Values from experiment

## SiO2 (amorphous, fused quartz fiber, 30 um diameter, size-dependent)
Experimental results
shear modulus: 35 GPa

## SiO2 (amorphous, fused silica, listed as c44 of the isotropic solid)
Experimental results
shear modulus: 31.2 GPa

## V (Im-3m, polycrystal, bcc)
Experimental results
shear modulus: 48.1 GPa

## GaP (polycrystal, 298 K)
Experimental results
shear modulus: 56 GPa

## Ti
Experimental results
shear modulus: 45.6 GPa

## Mg2SiO4 (Pnma, olivine, 300 K)
Experimental results
shear modulus: 82 GPa

## CaSO4 (anhydrite, isotropic average, 298 K)
Experimental results
shear modulus: 29.3 GPa

## Pd (polycrystal, averaged literature data, extrapolated to 0 K with empirical linear temperature law, 0 K)
Experimental results
shear modulus: 50.99 GPa

## V2AlC (211 MAX phase)
Experimental results
shear modulus: 116 GPa

## Sr
Experimental results
shear modulus: 6.2 GPa

## B4C (300 K)
Experimental results
shear modulus: 182 GPa

## CaF2 (Fm-3m, polycrystal, fluorite, natural quasi-isotropic mineral sample)
Experimental results
shear modulus: 42 GPa

## Fe (99.9+% purity)
Experimental results
shear modulus: 80 GPa

## (PbS)1.18(TiS2)2 (polycrystal, textured, interlayer shear, from slower transverse mode, in the basal plane)
Experimental results
shear modulus: 5.9 GPa

## Ti (P63/mmc, polycrystal, α (hcp), untextured, at the beta transus, 1155 K)
Experimental results
shear modulus: 20 GPa

## Sc (polycrystal, 298 K)
Experimental results
shear modulus: 31 GPa

## Ru (polycrystal, averaged literature data, extrapolated to 0 K with empirical linear temperature law, 0 K)
Experimental results
shear modulus: 191.23 GPa

## Ag (fcc, commercially pure, 99.9+%)
Experimental results
shear modulus: 26.6 GPa

## Al
Experimental results
shear modulus: 28 GPa

## Al2O3 (corundum)
Experimental results
shear modulus: 162 GPa

## Fe0.943O (298 K)
Experimental results
shear modulus: 46.4 GPa

## SiC
Experimental results
shear modulus: 174 GPa

## Pt (approximate, sample dependent)
Experimental results
shear modulus: 64 GPa

## Ti
Experimental results
shear modulus: 43 GPa